formula & method & linear thermal expansion coefficient [10⁻⁶/K] \\
\hline
SrMoO4 (I41/a, powder, scheelite, along c, 303 K) & experiment & 17 \\